Reported measurements

Researchers measured Ti65Nb25Ta10 (polycrystal, nominal composition, cast and homogenized) and found that its superconducting temperature is 8.4 K.

Researchers measured La1.13Ba1.87Cu3O7 (disordered YBa2Cu3O7 type, oxygen content 7+delta) and found that its superconducting temperature is 60 K.

Researchers measured Zr0.99V0.01B2 (P6/mmm, polycrystal, AlB2 type, arc-melted, nominal composition) and found that its superconducting temperature is 6.4 K.

When Nb3Si (Pm-3n, A15) is measured, the superconducting temperature is 18 K.

When Ga2Th is measured, the superconducting temperature is 2.6 K.

When HgBa2CuO4 (Hg-1201) is measured, the superconducting temperature is 95 K.

Researchers measured Bi2Sr2Ca2Cu3O10 (2223, zero resistance, annealed textured fibre, Pb-doped, nominal Bi(Pb)-Sr-Ca-Cu 1.84(0.36)-1.91-2.03-3.06) and found that its superconducting temperature is 110 K.

Researchers measured B0.6C0.4Sr0.5Ba1.5Ca2Cu3O9 (polycrystal) and found that its superconducting temperature is 120 K.

When Pd7P3 (complex, low-temperature form) is measured, the superconducting temperature is 0.7 K.

When TlBa2Ca3Cu4O10.5 (nominal composition) is measured, the superconducting temperature is 122 K.

Researchers measured BSr2Ca2Cu3O9 (P4/mmm, maximum Tc) and found that its superconducting temperature is 75 K.

Researchers measured Nb3Sn (A15, heavily damaged (disordered) sample, residual resistivity 95.7 uohm cm) and found that its superconducting temperature is 9.2 K.